Measured properties

| formula | unit cell, experimental |
|---|---|
| Li0.5Fe0.375V2.125O4 (spinel, slowly cooled) | a = 8.28 Å |
| Ti4Ni4Si7 (I4/mmm, Co4Zr4Ge7 type) | a = 12.57 Å, c = 4.95 Å |
| PbO2 (P42/mnm, β (rutile type)) | c = 3.38 Å |
| Ca4Mn3(BO3)3(CO3)O3 (P63, gaudefroyite) | a = 10.6 Å, c = 5.9 Å |
| Na1.90Mn(Fe(CN)6)0.99 (monoclinic, contains 10 wt% water) | a = 10.59 Å, b = 7.54 Å, c = 7.34 Å |
| GdCo5 (P6/mmm, CaCu5 type) | a = 4.97 Å, c = 3.97 Å |
| Al(UO2)2(VO4)2(OH)(H2O)8 (metavanuralite, triclinic cell) | a = 10.46 Å, b = 8.44 Å, c = 10.43 Å |
| Co2GeO4 (Fd-3m, spinel, normal spinel) | a = 8.32 Å |
| Pt3U (P63/mmc, D0_19) | a = 5.75 Å, c = 4.9 Å |
| CaCe3(CO3)4F3 (B2S (12R)) | a = 7.11 Å, c = 226.08 Å |
| Ca6(Al12Si18O60)(H2O)36 (cowlesite, natural, Kuniga, Japan) | a = 11.29 Å, b = 15.24 Å, c = 12.68 Å |
| Pr (hexagonal ABAC, 298 K) | a = 3.67 Å |
| SrCoF5 (SrFeF5 type) | a = 6.99 Å, b = 7.23 Å, c = 14.6 Å |
| UCo (distorted CsCl type, cubic, doubled cell) | a = 6.36 Å |
| Ca2B5O8(OH)2Cl (hilgardite) | a = 6.31 Å, b = 11.33 Å, c = 11.44 Å |
| Pb5(AsO3)3Cl (finnemanite) | a = 10.23 Å, c = 6.99 Å |
| BSr2Ca4Cu5O13 (P4/mmm) | a = 3.84 Å, c = 20.22 Å |
| Ir4Ge5 (P-4c2, 298 K) | a = 5.62 Å |
| V2O3 (monoclinic, 148 K) | a = 7.25 Å, b = 5 Å, c = 5.55 Å |
| S3Sb2 (S3Sb2 type, Pbnm setting) | a = 11.25 Å, b = 11.33 Å, c = 3.84 Å |
| K4CdCl6 (R-3c, K4CdCl6 type) | a = 12.11 Å, c = 14.91 Å |
| VC (Fm-3m, rock salt) | a = 4.14 Å |
| H2O (P63/mmc, ice Ih) | a = 4.51 Å, c = 7.35 Å |
| Ac (Fm-3m, fcc, 298 K) | a = 5.31 Å |